Measured properties

Task: give the experimental result for Al (rolled sheet).
Answer: density 2.67 g/cm³